Experimental results

- Fe (Im-3m, α (bcc)): elastic constant C44 (measured) 120.7 GPa
- PbMg0.2367Nb0.4733Ti0.29O3 (constant field, poled crystal): elastic constant C44 (measured) 63 GPa
- Al2O3 (R-3c, corundum, 1200 K): elastic constant C44 (measured) 123.2 GPa
- U (orthorhombic, 298 K): elastic constant C44 (measured) 124 GPa
- Gd (hexagonal, 298 K): elastic constant C44 (measured) 20.7 GPa
- Na (extrapolated to 0 K, 0 K): elastic constant C44 (measured) 5.9 GPa
- SmS (Fm-3m, cubic): elastic constant C44 (measured) 26.9 GPa
- MgO: elastic constant C44 (measured) 160 GPa
- EuSe (Fm-3m, cubic, 77 K): elastic constant C44 (measured) 22.8 GPa
- Fe0.685Ni0.315 (austenite (fcc), Ni percent taken as atomic): elastic constant C44 (measured) 112.1 GPa
- ZnS (P63mc, wurtzite, 298 K): elastic constant C44 (measured) 28.7 GPa
- Ir (300 K): elastic constant C44 (measured) 256 GPa